Reported measurements

Task: give the experimental result for InSb (77 K).
Answer: electron affinity 4.59 eV

Task: give the experimental result for Ga2O3 (C2/m, β).
Answer: electron affinity 4 eV

Q: What electron affinity has been measured for SnO2?
A: 4.8 eV.

Q: What electron affinity has been measured for Si (p-type)?
A: 4.05 eV.